Reported measurements

- BaFeF5: melting point (measured) 800 °C
- CoO (Fm-3m, rock-salt (B1)): melting point (measured) 1800 °C